{"formula": "Ag2O (298.15 K)", "source": "measured", "heat capacity [J/(mol K)]": 66}
{"formula": "Na (at about 50 C, 323 K)", "source": "measured", "heat capacity [J/(mol K)]": 28}
{"formula": "Mo (mean over 0-100 C, 273 to 373 K)", "source": "measured", "heat capacity [J/(mol K)]": 24}
{"formula": "In2S2.93 (corrected for impurities, 296.75 K)", "source": "measured", "heat capacity [J/(mol K)]": 116}
{"formula": "V (298.15 K)", "source": "measured", "heat capacity [J/(mol K)]": 25}
{"formula": "CuBr (295.83 K)", "source": "measured", "heat capacity [J/(mol K)]": 55}
{"formula": "BN (F-43m, c-BN, cubic, 298.15 K)", "source": "measured", "heat capacity [J/(mol K)]": 16}
{"formula": "Al (room temperature or 0-100 C mean)", "source": "measured", "heat capacity [J/(mol K)]": 24}
{"formula": "Ge (298 K)", "source": "measured", "heat capacity [J/(mol K)]": 22}
{"formula": "ZnFe2O4 (298 K)", "source": "measured", "heat capacity [J/(mol K)]": 137}
{"formula": "Bi (295 to 373 K)", "source": "measured", "heat capacity [J/(mol K)]": 27}
{"formula": "KAlSiO4 (kaliophilite, 298 K)", "source": "measured", "heat capacity [J/(mol K)]": 120}
{"formula": "B (300 K)", "source": "measured", "heat capacity [J/(mol K)]": 12}
{"formula": "Sb (trigonal)", "source": "measured", "heat capacity [J/(mol K)]": 25}
{"formula": "Yb (α, 298 K)", "source": "measured", "heat capacity [J/(mol K)]": 27}
{"formula": "Ga (Cmce, orthorhombic, 273 to 297 K)", "source": "measured", "heat capacity [J/(mol K)]": 26}
{"formula": "CaSO4 (anhydrite, 298.15 K)", "source": "measured", "heat capacity [J/(mol K)]": 100}
{"formula": "Pt (mean over the temperature range, 273 to 373 K)", "source": "measured", "heat capacity [J/(mol K)]": 26}
{"formula": "C (Fd-3m, diamond, 300 K)", "source": "measured", "heat capacity [J/(mol K)]": 6.2}
{"formula": "Nd2O3 (298 K)", "source": "measured", "heat capacity [J/(mol K)]": 111}
{"formula": "Cu (very pure, 293 K)", "source": "measured", "heat capacity [J/(mol K)]": 24}
{"formula": "Th (293 K)", "source": "measured", "heat capacity [J/(mol K)]": 27}
{"formula": "Cu (oxygen-free grade, 298 K)", "source": "measured", "heat capacity [J/(mol K)]": 24}
{"formula": "Ge (300 K)", "source": "measured", "heat capacity [J/(mol K)]": 23}
{"formula": "NaFeO2 (296.11 K)", "source": "measured", "heat capacity [J/(mol K)]": 84}
{"formula": "Li2SiO3 (298 K)", "source": "measured", "heat capacity [J/(mol K)]": 99}
{"formula": "Cr (at STP)", "source": "measured", "heat capacity [J/(mol K)]": 24}
{"formula": "SnS (298 K)", "source": "measured", "heat capacity [J/(mol K)]": 49}
{"formula": "VB2 (298.15 K)", "source": "measured", "heat capacity [J/(mol K)]": 47}
{"formula": "AgI (P63mc, wurtzite, 298 K)", "source": "measured", "heat capacity [J/(mol K)]": 55}
{"formula": "CaSO4 (298 K)", "source": "measured", "heat capacity [J/(mol K)]": 98}
{"formula": "UAs2 (tetragonal, 298 K)", "source": "measured", "heat capacity [J/(mol K)]": 80}